Reported measurements

MoSi2 (Mo 3d5/2, for Mo) by measurement -> core-level binding energy 227.68 eV
MgAl2O4 (2p, for Al) by measurement -> core-level binding energy 75.65 eV